Experimental results

Experiment gives K2Fe2P8O24 (Ga2K2P8O24 type) a monoclinic angle β of 110.97 °.
Experiments find that SeS2N2Cl2 has a monoclinic angle β of 105.93 °.
Experiments find that Ca9Si6O18H2(OH)8(H2O)2 (metajennite, A-centred monoclinic subcell) has a monoclinic angle β of 111.44 °.
Experiments find that K2Cu(SeO4)2(H2O)6 (Tutton's salt) has a monoclinic angle β of 103.36 °.
Experiment gives Ba3NaSi2B6O13(OH)7 (garrelsite) a monoclinic angle β of 114.3 °.
Experiments find that BaBi0.25Pb0.75O3 (ceramic, perovskite, pseudo-monoclinic cell, pseudo-monoclinic perovskite subcell, a = c, 293 K) has a monoclinic angle β of 90.19 °.
Experiment gives Na3PdF6 (powder, cryolite type) a monoclinic angle β of 91 °.
Experiments find that NdPO4 (monazite, natural mineral) has a monoclinic angle β of 103.65 °.
Experiment gives CsB5O8 (α-HT, P21/c setting) a monoclinic angle β of 116.64 °.
Experiment gives Se3.3S4.7 (gamma-sulfur type, monoclinic, approximate composition) a monoclinic angle β of 124.1 °.
Experiments find that Li2In2GeSe6 (monoclinic) has a monoclinic angle β of 109.83 °.
Experiments find that (UO2)2CO3(OH)2(H2O)4 (oswaldpeetersite) has a monoclinic angle β of 103.62 °.
Experiments find that Li2TiO3 has a monoclinic angle β of 100.1 °.
Experiment gives K6V2(PO4)4 a monoclinic angle β of 121.67 °.
Experiments find that Mg3Si4O10(OH)2 (talc, 2M1 mica type) has a monoclinic angle β of 99.5 °.
Experiments find that CaFe(SiO3)2 (hedenbergite, approximate value) has a monoclinic angle β of 104 °.
Experiments find that NiBr2(H2O)2 (monoclinic) has a monoclinic angle β of 92.7 °.
Experiments find that K8In8Ge5As17 (monoclinic) has a monoclinic angle β of 105.71 °.
Experiments find that Ca3(SiO3OH)2(H2O)2 (afwillite) has a monoclinic angle β of 134.8 °.
Experiments find that Pb9As13S28 (liveingite) has a monoclinic angle β of 90 °.
Experiment gives O2 (α, below 23.9 K) a monoclinic angle β of 132.53 °.
Experiment gives Ti(H2PO4)(PO4)(H2O)2 (monoclinic) a monoclinic angle β of 102.59 °.
Experiments find that Ca4YO(BO3)3 (Yb-doped laser crystal) has a monoclinic angle β of 101.2 °.
Experiments find that Li2FeSiO4 (powder, as synthesised) has a monoclinic angle β of 99.143 °.
Experiment gives K6Si2Te6 (monoclinic) a monoclinic angle β of 117.34 °.
Experiment gives FeBi4S7 (monoclinic) a monoclinic angle β of 104.5 °.
Experiment gives MoOCl3 (monoclinic) a monoclinic angle β of 93.79 °.
Experiment gives Ga(B2P2O7(OH)5) (monoclinic) a monoclinic angle β of 109.16 °.
Experiments find that LiNa2B5P2O14 (monoclinic) has a monoclinic angle β of 115.71 °.
Experiments find that Na4C60 (body-centred monoclinic polymer) has a monoclinic angle β of 96.16 °.
Experiments find that NbS3 (monoclinic, high-pressure form, prepared at 2 GPa and 700 C) has a monoclinic angle β of 109.9 °.
Experiment gives Na2In2SiS6 (monoclinic) a monoclinic angle β of 108.34 °.